Researchers measured Fe78.5Pd1.5B20 (amorphous, most probable field, low temperature (80 K or below), for Fe) and found that its hyperfine field is 280 kOe.

Researchers measured Fe7C3 (film, site 1 of 3, for Fe, 298 K) and found that its hyperfine field is 229 kOe.

Researchers measured Fe (dilute Xe-131 impurity in Fe, intermediate-field vacancy-associated site, implanted I-131 source, for Xe, 8 K) and found that its hyperfine field is 1050 kOe.

When CuCr2Se4 (Sn impurity probe, for Sn) is measured, the hyperfine field is 490 kOe.

When Fe (bcc, for Fe, 298 K) is measured, the hyperfine field is 330 kOe.

When Cu0.5Ni0.5Fe2O4 (Fd-3m, ceramic, spinel, tetrahedral A site, for Fe, 79 K) is measured, the hyperfine field is 501 kOe.

When ErFe4B (hexagonal, for Er) is measured, the hyperfine field is 8540 kOe.

Researchers measured CaTi0.33Fe0.67O2.67 (octahedral site, for Fe, 4.2 K) and found that its hyperfine field is 506 kOe.

Researchers measured Y3Fe5O12 (garnet, octahedral site, for Fe, 77 K) and found that its hyperfine field is 550 kOe.

Researchers measured Fe3O4 (A sites, for Fe, 300 K) and found that its hyperfine field is 495 kOe.

When Fe (at dilute Os impurity nuclei in iron host, for Os) is measured, the hyperfine field is 1140 kOe.

Researchers measured Na5Fe3F14 (γ, 4(d) site, for Fe, 4.2 K) and found that its hyperfine field is 565 kOe.

Researchers measured NpNi2 (polycrystal, Laves phase, Np site, for Np) and found that its hyperfine field is 2350 kOe.

When Gd (at interstitial positive muon, not at host nucleus; negative sign; dipolar and Lorentz fields subtracted, for mu+) is measured, the hyperfine field is 7.5 kOe.

Researchers measured Co2FeAl (Co site, low temperature, field is negative, for Co) and found that its hyperfine field is 194 kOe.

Researchers measured CrO2 (extrapolated to 0 K, for Cr, 0 K) and found that its hyperfine field is 152 kOe.